Experiment gives Pb10(PO4)6F2 (P63/m, apatite) a unit cell of c = 7.31 Å.

Experiment gives CuS (covellite, hexagonal) a unit cell of a = 3.792 Å, c = 16.34 Å.

Experiment gives BaTe (Fm-3m, NaCl type) a unit cell of a = 6.986 Å.

Experiments find that Cs2MnCoF6 (R-3m, 12L elpasolite, Cs2NaCrF6 type) has a unit cell of a = 6.213 Å, c = 30.22 Å.

Experiments find that PuP (Fm-3m, NaCl type) has a unit cell of a = 5.664 Å.

Experiments find that P3Sn4 (R-3m, Bi3Se4 type) has a unit cell of c = 35.344 Å.

Experiments find that ZrOS (P213, cubic) has a unit cell of a = 5.7 Å.

Experiment gives Au0.057Ag0.943 a unit cell of a = 4.079 Å.

Experiment gives Ca1.55Eu0.45MnO4 (orthorhombic) a unit cell of a = 5.374 Å, b = 5.344 Å, c = 11.76 Å.

Experiment gives Ti (P63/mmc, hcp) a unit cell of a = 2.97 Å, c = 4.72 Å.

Experiment gives CuGaInO4 (powder, hexagonal layered) a unit cell of a = 3.355 Å, c = 24.82 Å.

Experiments find that Sr (Im-3m, BCC, phase stable above 557 C) has a unit cell of a = 4.84 Å.